Values from experiment

By experiment, one obtains for Ag2SO4 (298 K) a formation enthalpy of -712 kJ/mol.
Measurements on Fe3P (298 K) yield a formation enthalpy of -164 kJ/mol.
Measurements on CdCO3 (298 K) yield a formation enthalpy of -751 kJ/mol.
Measurements on NbBr5 (298 K) yield a formation enthalpy of -556 kJ/mol.
Measurements on NaB3O5 (monoclinic, 298 K) yield a formation enthalpy of -2300 kJ/mol.
Measurements on UO2Br2(H2O)3 (298.15 K) yield a formation enthalpy of -2060 kJ/mol.
By experiment, one obtains for NaNO3 (trigonal, 298 K) a formation enthalpy of -469 kJ/mol.
Measurements on HfO2 yield a formation enthalpy of -1150 kJ/mol.
Measurements on Fe2O3 (maghemite (γ)) yield a formation enthalpy of -812 kJ/mol.
By experiment, one obtains for HgCl (298 K) a formation enthalpy of -132 kJ/mol.
Measurements on MoOF4 (P21/c, 298 K) yield a formation enthalpy of -1380 kJ/mol.
By experiment, one obtains for CoF3 (rhombic) a formation enthalpy of -811 kJ/mol.
By experiment, one obtains for UB4 (tetragonal, 298 K) a formation enthalpy of -264 kJ/mol.
By experiment, one obtains for PbSe (recalculated from 673-873 K data, 298 K) a formation enthalpy of -95 kJ/mol.
Measurements on BN (P63/mmc, hexagonal, 300 K) yield a formation enthalpy of -252 kJ/mol.
By experiment, one obtains for HfCl4 a formation enthalpy of -991 kJ/mol.
Measurements on MnTiO3 (R-3, pyrophanite, 298.15 K) yield a formation enthalpy of -1360 kJ/mol.
Measurements on Ca5(PO4)3(OH) (hydroxyapatite, 298 K) yield a formation enthalpy of -6690 kJ/mol.
By experiment, one obtains for BiF3 (cubic, 298 K) a formation enthalpy of -910 kJ/mol.
By experiment, one obtains for S (monoclinic, relative to rhombic S, 298 K) a formation enthalpy of 0.3 kJ/mol.
By experiment, one obtains for CuO (298.16 K) a formation enthalpy of -155 kJ/mol.
By experiment, one obtains for Ti3Al (from fcc Al and alpha-Ti) a formation enthalpy of -101 kJ/mol.
Measurements on MnCO3 (R-3c, rhodochrosite, 298 K) yield a formation enthalpy of -889 kJ/mol.
By experiment, one obtains for Fe2SiO4 (fayalite, 298.15 K) a formation enthalpy of -1480 kJ/mol.